As measured, PbMo6.2S8 (rhombohedral Chevrel phase, true composition probably nearer PbMo6S8) is found to have a unit cell of a = 9.193 Å, c = 11.473 Å.
Sr(Zn0.5Re0.5)O3 (perovskite type, tetragonal) was studied experimentally, and its unit cell equals a = 7.89 Å, c = 8.01 Å.
As measured, Ni58.0P3.6Sn38.4 (P63/mmc, Ni3Sn2 HT, InNi2 type, composition from microprobe) is found to have a unit cell of a = 4.064 Å, c = 5.161 Å.
NaCa2Al4(CO3)4(OH)8Cl (P4/nmm, tunisite) was studied experimentally, and its unit cell equals a = 11.198 Å, c = 6.564 Å.
Nb3Si (Pm-3n, film, A15, metastable, dc getter sputtered) was studied experimentally, and its unit cell equals a = 5.18 Å.
ZnBr2 (P42/nmc, HgI2 type (C13), tetragonal) was studied experimentally, and its unit cell equals a = 3.87 Å, c = 11.4 Å.
As measured, CdGa2Te4 (I-4) is found to have a unit cell of c = 11.8 Å.
As measured, PrBa2Cu2.7Ga0.3O7 (ceramic, oxygen content 7-δ) is found to have a unit cell of a = 3.917 Å, b = 3.924 Å, c = 11.705 Å.
CuCe3SiS7 (hexagonal) was studied experimentally, and its unit cell equals c = 5.767 Å.
As measured, CuAu (P4/mmm, tetraauricupride, C-centred tetragonal cell, Z=2) is found to have a unit cell of a = 3.98 Å.
PrSn3 (cubic) was studied experimentally, and its unit cell equals a = 4.714 Å.
AlBr3 (AlBr3 type, monoclinic) was studied experimentally, and its unit cell equals a = 7.41 Å.